Laboratory data

## CaCO3 (R-3c, calcite, approximate specific gravity of mineral)
Measured results
density: 2.7 g/cm³

## USi (orthorhombic, theoretical density)
Measured results
density: 10 g/cm³

## LaMn0.95Zn0.05O3 (R-3c, polycrystal, trigonal R-3c)
Measured results
density: 6.8 g/cm³

## LiFePO4 (Pnma, triphylite)
Measured results
density: 3.6 g/cm³

## NbN (cubic)
Measured results
density: 8.4 g/cm³

## Bi (R-3m, A7, 293 K)
Measured results
density: 9.9 g/cm³

## Ag2S (I, hi-argentite, cubic, 873 K)
Measured results
density: 6.7 g/cm³

## SiO2 (amorphous, film, pyrolytic oxide, deposited at 1000 C)
Measured results
density: 2.2 g/cm³

## Pb4FeSb6S14 (jamesonite, natural mineral, specific gravity)
Measured results
density: 5.6 g/cm³

## Na2SO3(H2O)7 (293 to 298 K)
Measured results
density: 1.5 g/cm³

## Pb (Fm-3m, fcc, solid just below melting point, approximate, 600 K)
Measured results
density: 11 g/cm³

## SrGeOS2 (orthorhombic, calculated from X-ray cell)
Measured results
density: 3.5 g/cm³

## Ca6(Si2O7)(SiO4)(OH)2 (P-1, dellaite, X-ray density)
Measured results
density: 3 g/cm³

## H2 (hex)
Measured results
density: 0.089 g/cm³

## NiS (millerite)
Measured results
density: 5.2 g/cm³

## W2C (X-ray (theoretical) density)
Measured results
density: 17 g/cm³

## SiC (6H, 300 K)
Measured results
density: 3.2 g/cm³

## Na2HAsO4(H2O)12 (monoclinic)
Measured results
density: 1.7 g/cm³

## CrBr3 (hexagonal, 298 K)
Measured results
density: 4.7 g/cm³

## Yb (fcc, 293 K)
Measured results
density: 7 g/cm³

## ZrI4
Measured results
density: 4.8 g/cm³

## Si (diamond)
Measured results
density: 2.3 g/cm³

## U (α, 673 K)
Measured results
density: 19 g/cm³

## HgS (cubic, black, 293 K)
Measured results
density: 7.7 g/cm³